In the laboratory, Be3Al2Si6O18 (at 589 nm, beryl, greatest principal value) shows a refractive index of 1.6.
In the laboratory, TiO2 (at 589 nm, brookite, least principal value) shows a refractive index of 2.6.
In the laboratory, SiO2 (amorphous, at 1319 nm) shows a refractive index of 1.4.
In the laboratory, NH4Br (at 589 nm, solid) shows a refractive index of 1.7.
According to lab measurements, Na2Fe(SO4)2(OH)(H2O)3 (at 589 nm, sideronatrite, greatest principal value) has a refractive index of 1.6.
In the laboratory, CaAl2(Al2Si2O10)(OH)2 (at 589 nm, margarite, greatest principal value) shows a refractive index of 1.6.
In the laboratory, NH4B5O7(OH)2(H2O) (P21/c, at 589 nm, larderellite, middle principal value) shows a refractive index of 1.5.
According to lab measurements, RbV(SO4)2(H2O)12 (cubic alum, green light) has a refractive index of 1.5.
According to lab measurements, Si (at 1550 nm, telecom C-band, waveguide material) has a refractive index of 3.5.
In the laboratory, MgF2 (at 5000 nm, in the basal plane) shows a refractive index of 1.3.
In the laboratory, Pb3O4 (at 670.8 nm, in the basal plane) shows a refractive index of 2.4.
According to lab measurements, MgZnF4 (at 589 nm, along c) has a refractive index of 1.4.